Band gap
- cobalt triantimonide: 0.23 eV
- CoHf2: 0 eV
- CoNb3S6: 0 eV
- chromium disilicide (CrSi2): 0.35 eV